Ga (orthorhombic) by measurement -> superconducting temperature 1.09 K